Reported measurements

According to lab measurements, V (enthalpy of atomization at 300 K, 300 K) has a cohesive energy of 123 kcal/mol. In the laboratory, MnO (six-coordinate structure) shows a cohesive energy of 219 kcal/mol. According to lab measurements, Np (orthorhombic, heat of sublimation) has a cohesive energy of 113 kcal/mol. According to lab measurements, Xe (fcc, heat of sublimation) has a cohesive energy of 3.76 kcal/mol. According to lab measurements, B (enthalpy of atomisation at 298 K, 298.15 K) has a cohesive energy of 132.8 kcal/mol. In the laboratory, Cd shows a cohesive energy of 28 kcal/mol. According to lab measurements, S (atomisation enthalpy from standard state) has a cohesive energy of 66.6 kcal/mol. In the laboratory, Mn (heat of sublimation, 298 K) shows a cohesive energy of 68.1 kcal/mol. In the laboratory, Ar (Fm-3m, fcc, extrapolated to 0 K, 0 K) shows a cohesive energy of 1.85 kcal/mol. According to lab measurements, As (heat of formation of gaseous atoms) has a cohesive energy of 72 kcal/mol. In the laboratory, Gd (P63/mmc, hcp, heat of sublimation) shows a cohesive energy of 95.75 kcal/mol. In the laboratory, Sb (enthalpy of atomisation at 298 K, 298 K) shows a cohesive energy of 63.2 kcal/mol.